Experimental results

compound & method & superconducting temperature [K] \\
\hline
Pr0.88LaCe0.12CuO4 (electron-doped, oxygen-deficient (O4-y)) & experiment & 21 \\
YBa2Cu2.88Zn0.12O6.83 (orthorhombic 1-2-3, zero resistance) & experiment & 28 \\
Bi2Sr2CaCu2O8 (Bi2212) & experiment & 92 \\
NdO0.9F0.1FeAs & experiment & 53 \\
Ti (zero field) & experiment & 0.39 \\
Re3Zr (A12) & experiment & 7.4 \\
NbN0.761 (43.2 at.% N, nitrided wire) & experiment & 13.6 \\
CePt3Si (P4mm, tetragonal, bulk phase; approximate; trace phase at 0.75 K) & experiment & 0.45 \\
Re0.15W0.85 (Im-3m, A2) & experiment & 2.4 \\
La1.8Sr0.2CuO4 (ceramic, depends on oxygen content) & experiment & 36.2 \\
ErBa2Cu3O7 (Pmmm, 123, maximum Tc; O7-delta) & experiment & 93 \\
Bi2Pd (monoclinic, α) & experiment & 1.7 \\
MoN & experiment & 12 \\
UBe13 (cubic, onset) & experiment & 0.85 \\
LaFeSiH (ZrCuSiAs type) & experiment & 11 \\
AlSr2Ca2Cu3O9 (Al-1223) & experiment & 78 \\